Experiment gives BaSO4 (Pnma, at 486 nm, baryte, middle principal value, 291 K) a refractive index of 1.644.